Laboratory data

formula & method & linear thermal expansion coefficient [10⁻⁶/K] \\
\hline
Pt4Sn4.4Sb7.6 (Im-3, skutterudite, 130 to 230 K) & experiment & 6.9 \\
H2O (ice) & experiment & 55 \\
ZrW1.5Mo0.5O8 (ceramic, sintered at 1080C for 6h, 303 to 873 K) & experiment & -7.1 \\
Te (trigonal, in the basal plane, 298 K) & experiment & 28 \\
CeSn3 (provisional reference values, 100 K) & experiment & 28 \\
Zr5Si3 (approximate value, 473 to 1273 K) & experiment & 7.2 \\
CsAlSi2O6 (pollucite) & experiment & 1.5 \\
Mo (Im-3m, bcc) & experiment & 5.5 \\
SiO2 (amorphous, silica fiber) & experiment & 0.55 \\
SiC (mean over 0-1000, temperature unit doubtful) & experiment & 4.8 \\
Nb0.911U0.089 (well-annealed alloy, 80Nb-20U by weight, provisional values, 600 K) & experiment & 8.8 \\
Th (303 to 473 K) & experiment & 12 \\
Ge (Fd-3m, diamond, 273 K) & experiment & 5.2 \\
SiC (mean, within about 25-1000 C) & experiment & 4.8 \\
Li (polycrystal, 175 K) & experiment & 36 \\
U (α, along b, 293 K) & experiment & 0.5 \\